Reported measurements

| compound | static permittivity, lab-measured |
|---|---|
| SiO2 (amorphous, fused silica, microwave substrate value) | 3.78 |
| BaTiO3 (tetragonal, unclamped, single-domain, along a, 293 K) | 3700 |
| LiH3(SeO3)2 (at 10 kHz, 298 K) | 29 |
| PbTi0.48Zr0.52O3 (ceramic, poled, constant strain (clamped), along c) | 399 |